Values from experiment

When Nd2(SO4)3(H2O)8 (monoclinic) is measured, the unit cell is a = 18.426 Å, b = 6.8 Å, c = 13.656 Å.
Researchers measured Au0.248Cu0.752 (Pm-3m, AuCu3 type, ordered, similar composition, 300 K) and found that its unit cell is a = 3.747 Å.
Researchers measured MnGeO3 (orthopyroxene (enstatite type)) and found that its unit cell is b = 9.228 Å.
Researchers measured Ca5(AsO4)3OH (johnbaumite) and found that its unit cell is a = 9.7 Å, c = 6.93 Å.